Measured properties

- Cu6Sn5 (NiAs-type, monoclinic C2/c): monoclinic angle β (measured) 98.84 °
- AgAuS (monoclinic): monoclinic angle β (measured) 111.4 °
- Na2CO3(H2O)10 (natron): monoclinic angle β (measured) 123 °
- Ni49.9Mn28.5Ga21.6 (polycrystal, 7M martensite, monoclinic, at low temperature): monoclinic angle β (measured) 93.6 °
- Ca2Fe5Si8O22(OH)2 (ferrotremolite, 298 K): monoclinic angle β (measured) 104.5 °
- Hg3Pb16Sb18S46 (marrucciite, monoclinic): monoclinic angle β (measured) 118.76 °
- Bi2Te4O11 (chekhovicite): monoclinic angle β (measured) 95.67 °
- Na2CO3 (powder, 93 K): monoclinic angle β (measured) 101.87 °
- SmP5O14 (monoclinic I): monoclinic angle β (measured) 90.45 °
- Cs2(UO2)2P6O18: monoclinic angle β (measured) 104.25 °
- MnMoO4: monoclinic angle β (measured) 106.28 °
- Na4Cs2U2(SiS4)2(Si2S8) (monoclinic): monoclinic angle β (measured) 109.93 °
- Cs0.33MoO3 (monoclinic red bronze): monoclinic angle β (measured) 94.37 °
- H3PO4(H2O)0.5: monoclinic angle β (measured) 109 °
- FeSbS (gudmundite): monoclinic angle β (measured) 67.87 °
- MnZn2(OH)2SiO4 (hodgkinsonite): monoclinic angle β (measured) 95.5 °
- KY(WO4)2 (wolframite type): monoclinic angle β (measured) 130.5 °
- LiAlSi2O6 (spodumene): monoclinic angle β (measured) 110.46 °
- Tl2PbGeS4 (monoclinic): monoclinic angle β (measured) 94.116 °
- Ba8Ni6N7: monoclinic angle β (measured) 107.05 °
- Te2O5: monoclinic angle β (measured) 104.82 °
- (N4O6)(Fe(NO3)4)2: monoclinic angle β (measured) 128.89 °
- (H3O)Fe3(HPO4)2(H2PO4)6(H2O)4: monoclinic angle β (measured) 90.64 °
- Na0.6CoO2 (monoclinic distorted P3 type): monoclinic angle β (measured) 106.07 °